Measurements on SiO2 (amorphous, fused silica, 298 K) yield a bulk modulus of 37 GPa.
By experiment, one obtains for Ca0.68Na3.32Al3.51Si8.49O24(CO3)0.17Cl0.83 (scapolite, linear P-V fit) a bulk modulus of 60 GPa.
Measurements on Zr (P63/mmc, hcp) yield a bulk modulus of 95 GPa.
Measurements on MgSiO3 (perovskite, isothermal) yield a bulk modulus of 263 GPa.
By experiment, one obtains for NaI (isothermal) a bulk modulus of 15 GPa.
By experiment, one obtains for Bi a bulk modulus of 33 GPa.
By experiment, one obtains for MgO (Fm-3m, rock salt, isothermal, from single-crystal elastic constants, 300 K) a bulk modulus of 161 GPa.
Measurements on CuLaO2 (R-3m, powder, delafossite, 3rd-order Birch-Murnaghan fit, 298 K) yield a bulk modulus of 154 GPa.